Measured properties

composition, source, density [g/cm³]
"Sn2.2Bi2.52Se6 (orthorhombic, calculated from X-ray cell)", experimental, 6.828
"MgAl2O4 (spinel, 298 K)", experimental, 3.6
"Pt3Fe (Pm-3m, isoferroplatinum, calculated from X-ray cell)", experimental, 18.42
Ba2Fe(CN)6(H2O)6, experimental, 2.666
"NaZn2(OH)(MoO4)2(H2O) (C2/m, calculated from X-ray cell)", experimental, 4.089
"CoAsS (cobaltite, 298 K)", experimental, 6.35
K2SO4 (arcanite), experimental, 2.7
"Ag2CdGeS4 (Pna21, orthorhombic, Pna2_1, X-ray density)", experimental, 4.827
"Fe2Si4O10(OH)2 (C2/m, ferripyrophyllite, X-ray density from cell)", experimental, 3.05
ZnSO4(H2O)7 (orthorhombic), experimental, 1.96
LiTaO3 (stoichiometric composition), experimental, 7.428
"Tl5.6As15S25.3 (P21/c, imhofite, X-ray density)", experimental, 4.39
MnBi (hexagonal), experimental, 8.8
Cu2GeS3 (H.T.), experimental, 4.45
"MoSi2 (tetragonal, theoretical density)", experimental, 6.26
CuS (covellite), experimental, 4.7
Ce (given as specific gravity), experimental, 6.771
"Sn (body-centred tetragonal, 293 K)", experimental, 7.298
"Al6Si2O13 (mullite, orthorhombic, 298 K)", experimental, 3.166
"GeO2 (P42/mnm, rutile, 298 K)", experimental, 6.2777
"Rb6HgSe4 (hexagonal, directly measured density)", experimental, 4.19
LiGaO2 (orthorhombic), experimental, 4.175
PbTeO3 (monoclinic), experimental, 7.282
"Ge (amorphous, hydrogenated a-Ge:H, approximate, 298 K)", experimental, 5.1